Measured properties

In the laboratory, YCa4O(BO3)3 shows a density of 3.31 g/cm³.
According to lab measurements, CaSr(VO3)2(OH)2(H2O)3 (delrioite, measured specific gravity) has a density of 3.1 g/cm³.
According to lab measurements, SiO2 (β-cristobalite (high cristobalite), high-temperature phase, temperature not clearly stated) has a density of 2.21 g/cm³.
According to lab measurements, CaNdAlO4 (I4/mmm, K2NiF4 type) has a density of 5.52 g/cm³.
In the laboratory, CdSiAs2 (I-42d, chalcopyrite, X-ray density) shows a density of 5.12 g/cm³.
According to lab measurements, Ag16Sb2S11 (polybasite, specific gravity of mineral) has a density of 6.1 g/cm³.
According to lab measurements, CrCl3 has a density of 3.03 g/cm³.
According to lab measurements, Dy6Si2.5S14 (hexagonal, calculated from X-ray cell) has a density of 5.28 g/cm³.
According to lab measurements, B (α′, tetragonal) has a density of 2.31 g/cm³.
In the laboratory, Al0.48In0.52As (F-43m, zincblende) shows a density of 4.85 g/cm³.
According to lab measurements, Yb (293 K) has a density of 6.99 g/cm³.
According to lab measurements, NaCl (halite) has a density of 2.1 g/cm³.